KNCO (I4/mcm, F5_2 type) | experimental | unit cell a = 6.08 Å, c = 7.04 Å
GaN (P63mc, film, wurtzite, anisotropically strained a-plane film, out-of-plane a, grown at 1145 C) | experimental | unit cell a = 3.194 Å
Sr(Na0.25Sb0.75)O3 (powder, distorted perovskite) | experimental | unit cell a = 8.091 Å, b = 8.087 Å, c = 8.092 Å
CuSe (klockmannite (deformed covellite), 298 K) | experimental | unit cell a = 14.206 Å, c = 17.25 Å
Pr0.5Tb1.5PbSi2S8 (trigonal) | experimental | unit cell a = 8.887 Å, c = 26.253 Å
SrF2 (Fm-3m, fluorite) | experimental | unit cell a = 5.781 Å
BaAl2Si2O8 (celsian, 298 K) | experimental | unit cell a = 8.627 Å, b = 13.045 Å, c = 14.408 Å
Pb5Bi24Se41 (monoclinic) | experimental | unit cell a = 21.67 Å, b = 4.123 Å, c = 44.31 Å
Sr10Al6O19 (monoclinic) | experimental | unit cell b = 7.846 Å, c = 15.748 Å
Te2(SeO4)O3 | experimental | unit cell a = 4.807 Å, b = 8.628 Å, c = 7.346 Å
AuSbYb (P63mc, GaGeLi type) | experimental | unit cell a = 4.635 Å, c = 7.765 Å
LaFeO3 (orthorhombic perovskite, Pbnm setting) | experimental | unit cell a = 5.552 Å, b = 5.563 Å, c = 7.843 Å
ZrF4 (powder) | experimental | unit cell b = 9.87 Å, c = 7.64 Å
PrBa2Cu2.4Fe0.6O7 (ceramic, oxygen content 7-δ) | experimental | unit cell a = 3.924 Å, b = 3.925 Å, c = 11.706 Å
CuBr (Im-3m, α (α-AgI type), high-temperature phase, stable 470-488 C) | experimental | unit cell a = 4.56 Å
P4O10 (R3c) | experimental | unit cell a = 10.29 Å, c = 13.35 Å
CeFeO3 (orthorhombic perovskite, 298 K) | experimental | unit cell a = 5.519 Å, b = 5.536 Å, c = 7.819 Å
Mg (P63/mmc, polycrystal, hcp, minor phase in as-cast Mg-Ni-Cu(-Y) alloy) | experimental | unit cell c = 5.216 Å
YRh2 (Fd-3m, MgCu2 type (C15)) | experimental | unit cell a = 7.498 Å
SiO2 (P3221, powder, quartz) | experimental | unit cell a = 4.91 Å, c = 5.41 Å
Ag8SiSe6 (high-temperature cubic, 423 K) | experimental | unit cell a = 10.97 Å
MnSO4 (β, Pbnm setting, 703 K) | experimental | unit cell a = 4.821 Å, b = 8.774 Å, c = 7.069 Å
KInSnS4 (polycrystal, hexagonal, tripled c cell) | experimental | unit cell c = 25.086 Å
Bi0.8Dy0.2FeO3 (R3c, ceramic, rhombohedral R3c, nominal composition, minority phase beside 81% Pnma) | experimental | unit cell a = 5.55 Å, c = 13.789 Å